## BN (F-43m, cubic, rounded value)
Experimental results
Vickers hardness: 5000 kgf/mm²

## Mg2Ca (second-phase crystals in Mg alloy, 573 K)
Experimental results
Vickers hardness: 47 kgf/mm²

## Fe90Zr10 (amorphous, 298 K)
Experimental results
Vickers hardness: 640 kgf/mm²

## SiO2 (amorphous, fused silica, 50 g load)
Experimental results
Vickers hardness: 910 kgf/mm²

## CaF2 (fluorite, approximate, rounded value)
Experimental results
Vickers hardness: 200 kgf/mm²

## Pt (soft state, 99.9% purity)
Experimental results
Vickers hardness: 40 kgf/mm²

## ZrO2 (1373 K)
Experimental results
Vickers hardness: 400 kgf/mm²

## Ti0.746V0.135Al0.119 (β, quenched from beta field, composition converted from nominal wt%)
Experimental results
Vickers hardness: 280 kgf/mm²

## Pd0.472Cu0.528
Experimental results
Vickers hardness: 120 kgf/mm²

## Gd ((0001) face, basal plane)
Experimental results
Vickers hardness: 69 kgf/mm²

## Si3N4 (ceramic, reaction sintered, 2.0 kg load)
Experimental results
Vickers hardness: 1793 kgf/mm²

## Fe (approximate, pure iron)
Experimental results
Vickers hardness: 70 kgf/mm²

## Al2O3 (ceramic, hot pressed, approximate)
Experimental results
Vickers hardness: 1700 kgf/mm²

## C (Fd-3m, (001) face, diamond, natural type Ia, 1 kg load, along <100>, 293 K)
Experimental results
Vickers hardness: 10000 kgf/mm²

## Au (fcc, annealed, typical value, 298 K)
Experimental results
Vickers hardness: 25 kgf/mm²

## Mo (electron-beam remelted, about 10 ppm O)
Experimental results
Vickers hardness: 153 kgf/mm²

## Nd (dhcp, 10 kg load)
Experimental results
Vickers hardness: 35 kgf/mm²

## MnSiO3 (rhodonite)
Experimental results
Vickers hardness: 750 kgf/mm²

## Si3N4 (P63, (001) face, β, HV 0.025)
Experimental results
Vickers hardness: 1326 kgf/mm²

## Mg17Al12 (293 K)
Experimental results
Vickers hardness: 175 kgf/mm²

## Pd (annealed, 99.9% purity, 298 K)
Experimental results
Vickers hardness: 37 kgf/mm²

## AgSbS2 (miargyrite, natural mineral, mean)
Experimental results
Vickers hardness: 110 kgf/mm²

## Al84La6Ni10 (amorphous)
Experimental results
Vickers hardness: 280 kgf/mm²

## Ag2AsS2 (P2/c, dervillite, 100 g load)
Experimental results
Vickers hardness: 19.5 kgf/mm²

## Ag (fcc, annealed)
Experimental results
Vickers hardness: 24 kgf/mm²

## ZrC (Fm-3m, NaCl type)
Experimental results
Vickers hardness: 2701 kgf/mm²

## Mg2Ca (second-phase crystals in Mg alloy, 423 K)
Experimental results
Vickers hardness: 139 kgf/mm²

## Pt (annealed, purity above 99.99%)
Experimental results
Vickers hardness: 42 kgf/mm²

## B
Experimental results
Vickers hardness: 2700 kgf/mm²

## Na(ClO3)0.1(BrO3)0.9 (75 g load)
Experimental results
Vickers hardness: 218 kgf/mm²

## ZrN (HV 0.05 (50 gf load))
Experimental results
Vickers hardness: 1600 kgf/mm²

## CaMn2O4 (marokite, average micro-indentation value)
Experimental results
Vickers hardness: 800 kgf/mm²